Reported measurements

| formula | Curie temperature [K], measured |
|---|---|
| GdGa | 183 |
| Ba3Cu2Fe24O41 (P63/mmc, Z-type hexaferrite) | 710 |
| Nd0.7Sr0.3MnO3 (film, oxygen-18 exchanged sample) | 186 |
| UB2C (β) | 75 |
| Cr2Ge2Te6 (film, exfoliated bilayer, in 0.075 T field) | 30 |
| Eu8Ga15Ge29.5 (type-I clathrate) | 36 |
| U3Sb4 | 148 |
| Fe0.7Ni0.3 | 340 |